Measured properties

- ClO2 (solid): melting point (measured) -59 °C
- UO2(NO3)2(H2O)6: melting point (measured) 62 °C
- CaC2 (tetragonal): melting point (measured) 2160 °C
- Zn4(BO2)6S (sodalite, cubic, incongruent): melting point (measured) 1070 °C
- NaBH4: melting point (measured) 497 °C
- NiBe: melting point (measured) 1470 °C
- FeAs: melting point (measured) 1030 °C
- LaBr3 (hexagonal): melting point (measured) 783 °C
- ZrRh3 (Pm-3m, Cu3Au-type, congruent): melting point (measured) 1920 °C
- W2B (tetragonal): melting point (measured) 2770 °C
- Hf2Si: melting point (measured) 2080 °C
- SrCl2SrF2: melting point (measured) 962 °C
- KGaCl4: melting point (measured) 259 °C
- Pt (Fm-3m, fcc): melting point (measured) 1770 °C
- Cu2Sb (P4/nmm, tetragonal): melting point (measured) 585 °C
- CrO2Cl2: melting point (measured) -96 °C
- Zr (β bcc): melting point (measured) 1850 °C
- NiSi2: melting point (measured) 980 °C
- SrMg4 (incongruent): melting point (measured) 598 °C
- Cr7C3 (P31c, hexagonal): melting point (measured) 1780 °C
- CaFe2O4 (incongruent): melting point (measured) 1220 °C
- NaNO3: melting point (measured) 310 °C
- Ni31Si12 (γ): melting point (measured) 1240 °C
- Na6Al2(P2O7)3 (congruent): melting point (measured) 780 °C
- K2WO4: melting point (measured) 922 °C
- Fe (99.96-99.97% purity): melting point (measured) 1540 °C
- H2SnCl6(H2O)6: melting point (measured) 19 °C
- Pb7S2Br10 (hexagonal, incongruent): melting point (measured) 394 °C
- CoIn2: melting point (measured) 550 °C
- Cs2CrO4: melting point (measured) 975 °C
- Zr0.924Y0.076O1.962 (6-8 wt% Y2O3 stabilised, formula for 7 wt%, approximate): melting point (measured) 2700 °C
- HgSe (F-43m, sphalerite): melting point (measured) 790 °C